Measured properties

formula	unit cell (experimental)
CuPrS2 (monoclinic, unique axis c)	a = 6.42 Å, b = 6.86 Å, c = 7.21 Å
Ba(Sr0.5Re0.5)O3 (tetragonal)	a = 8.6 Å, c = 8.29 Å
Y3Ni13B2 (P6/mmm, 298 K)	a = 4.958 Å
PbBi2Te4 (trigonal)	a = 4.439 Å
Ta2C (hexagonal)	a = 3.091 Å, c = 4.92 Å
ZnI2 (tetragonal)	c = 11.8 Å
HfO2 (monoclinic)	c = 5.28 Å
Zr (hex)	a = 3.23 Å
YTe3 (NdTe3 type)	a = 4.303 Å, b = 25.49 Å, c = 4.303 Å
HgI2 (P42/nmc, red, HgI2 type (C13))	a = 4.36 Å, c = 12.36 Å
FeS (P-62c, powder, troilite)	a = 5.966 Å, c = 11.76 Å
Ca2YF7 (Fm-3m, fluorite type)	a = 5.537 Å
WSBr4	a = 9.642 Å, b = 6.024 Å, c = 12.776 Å
La0.5Sr0.5Co0.5Al0.3Fe0.2O2.51 (Pm-3m, ceramic, cubic perovskite, vacuum quenched)	a = 3.858 Å
GaSe (P63/mmc, β (GaS type), β assignment uncertain)	a = 3.759 Å
MnGeN2 (orthorhombic wurtzite superstructure)	a = 5.486 Å, b = 6.675 Å, c = 5.246 Å
DyB100 (cubic)	a = 23.441 Å
MgB2 (hexagonal)	a = 3.084 Å, c = 3.522 Å
SrRuO3 (orthorhombic)	a = 5.573 Å, b = 7.856 Å, c = 5.538 Å
RuB2 (oP6)	a = 4.644 Å, b = 2.867 Å, c = 4.045 Å
(NH4)2MnF5 (orthorhombic)	a = 6.2 Å, b = 7.94 Å
BaCo2(AsO4)2 (R-3, 4.2 K)	a = 5 Å, c = 23.25 Å
AlTh2H4 (I4/mcm, AlTh2H4 type)	a = 7.632 Å, c = 6.531 Å
Mg2Si (Fm-3m, antifluorite, 298 K)	a = 6.338 Å